Laboratory data

composition, source, unit cell
"RbPbBi3Se6 (hexagonal, 173 K)", lab-measured, "a = 4.18 Å, c = 24.98 Å"
"NaF (Fm-3m, rock-salt)", lab-measured, a = 4.62 Å
Ba7Ga4Sb9 (orthorhombic), lab-measured, "a = 18.02 Å, b = 10.86 Å, c = 7.1 Å"
Pb3Sb8S15 (fülöppite), lab-measured, c = 16.93 Å
"TaSe2 (P-3m1, 1T)", lab-measured, "a = 3.48 Å, c = 6.27 Å"
"Sn0.3Mn0.7Te (Fm-3m, rocksalt, approximate value)", lab-measured, a = 6 Å
Co3B (orthorhombic), lab-measured, "a = 4.41 Å, b = 5.23 Å, c = 6.63 Å"
Rh2Sb (anti-PbCl2 type), lab-measured, "a = 5.72 Å, b = 4.17 Å, c = 7.93 Å"
"La0.8Sr0.2Ga0.83Mg0.17O2.815 (ceramic, primitive cubic, oxygen content nominal, printed as 3-delta)", lab-measured, a = 3.93 Å
"Pu3Ga (Pm-3m, Cu3Au type)", lab-measured, a = 4.51 Å
"Ge (Fd-3m, powder, diamond cubic (cF8-C), secondary phase in Er-Li-Ge alloy)", lab-measured, a = 5.66 Å
"Fe3Si (Fm-3m, D0_3)", lab-measured, a = 5.65 Å
"Cr2Al (I4/mmm, MoSi2 type)", lab-measured, "a = 3 Å, c = 8.65 Å"
HYSiO4 (tombarthite), lab-measured, "a = 7.12 Å, b = 7.29 Å, c = 6.71 Å"
"Li5Fe5Zn8Ge9O36 (spinel-like, cubic primitive)", lab-measured, a = 8.28 Å
CoRb4(P3O9)2(H2O)6, lab-measured, "a = 13.22 Å, b = 11.06 Å, c = 10.03 Å"
"Na2CeO3 (Fm-3m, rock salt)", lab-measured, a = 4.83 Å
Cu(ReO4)2 (monoclinic), lab-measured, "a = 10.18 Å, b = 5.57 Å, c = 12.01 Å"
"PrAlO3 (monoclinic perovskite-like, I2/m)", lab-measured, "a = 5.35 Å, b = 5.32 Å, c = 7.48 Å"
"Tb4.25Co2.75B6 (R-3m, 298 K)", lab-measured, "a = 5.4 Å, c = 23.34 Å"
"Ni1.7Ge (P63/mmc, NiAs type)", lab-measured, "a = 3.84 Å, c = 4.99 Å"
Pb2Bi2Te2S3 (trigonal), lab-measured, "a = 4.23 Å, c = 16.71 Å"
Cs3Fe2S4, lab-measured, "a = 7.54 Å, b = 11.17 Å, c = 12.92 Å"
"AgCuSe (orthorhombic, phase coexisting with Cu2Se in Ag0.4Cu1.6Se crystal, 523 K)", lab-measured, "a = 4.12 Å, b = 20.43 Å, c = 6.31 Å"
"BiMnO3 (pseudotriclinic cell, Z = 1)", lab-measured, a = 3.94 Å
"FeF2 (P42/mnm, rutile)", lab-measured, "a = 4.7 Å, c = 3.31 Å"
"FeSe2 (marcasite, weighted average of three crystals, 148.4 K)", lab-measured, "a = 4.79 Å, b = 5.78 Å, c = 3.58 Å"
"Ni3P (I-4, Ni3P type)", lab-measured, a = 8.96 Å
NaLuTiO4 (tetragonal), lab-measured, "a = 3.78 Å, c = 11.92 Å"
CuFe2S3, lab-measured, "a = 6.23 Å, b = 11.12 Å, c = 6.47 Å"
"Pd3B (Fe3C type, orthorhombic)", lab-measured, "a = 5.46 Å, b = 7.57 Å, c = 4.85 Å"
WO2 (monoclinic), lab-measured, c = 5.55 Å